Experimental results

## RbSrNb2O6F (P4/mmm, Dion-Jacobson)
Measured results
unit cell: a = 3.85 Å, c = 11.284 Å

## Ca10.25Y0.167(PO4)7 (powder, whitlockite type, 298 K)
Measured results
unit cell: a = 10.418 Å, c = 37.384 Å

## Cs2CrO4 (orthorhombic)
Measured results
unit cell: a = 11.157 Å, b = 8.38 Å, c = 6.239 Å

## BiTe (298 K)
Measured results
unit cell: a = 6.47 Å

## AgInS2 (I-42d, chalcopyrite)
Measured results
unit cell: a = 5.879 Å, c = 11.203 Å

## CdGd (Pm-3m, CsCl type, 298 K)
Measured results
unit cell: a = 3.748 Å

## FeF2(H2O)4 (R-3m, trigonal)
Measured results
unit cell: a = 9.5 Å, c = 4.82 Å

## RbVF3 (Pm-3m, cubic perovskite)
Measured results
unit cell: a = 4.182 Å